Laboratory data

- CuI (tetrahedrally coordinated structure, for Cu-I): bond length (lab-measured) 2.63 Å
- Zr3Au (Pm-3n, A15, for Zr-Zr): bond length (lab-measured) 2.74 Å
- (HgCl)3OCl (P213, cubic, for Hg-Cl): bond length (lab-measured) 2.28 Å
- NaNH4SO4(H2O)2 (P212121, lecontite, phase I, Na-O(6), for Na-O, 298 K): bond length (lab-measured) 2.468 Å
- YBa2Cu4O8 (Cmmm, Y-124, Ba-O3 site pair, for Ba-O): bond length (lab-measured) 2.939 Å
- CrB2 (P6/mmm, AlB2 type, for B-B): bond length (lab-measured) 1.714 Å
- K (bcc, for K-K): bond length (lab-measured) 4.53 Å
- CaNi2P2 (I4/mmm, ThCr2Si2 type, for Ca-P): bond length (lab-measured) 3 Å
- MnTe (NiAs type, for Mn-Te): bond length (lab-measured) 2.92 Å
- CoS (P63/mmc, NiAs type, for Co-S): bond length (lab-measured) 2.34 Å
- BaCaAlF7 (mean, 8-coordinate Ca2 site, for Ca-F): bond length (lab-measured) 2.372 Å
- Ba0.995La0.00333TiO3 (Ti-O2 bond, for Ti-O): bond length (lab-measured) 2 Å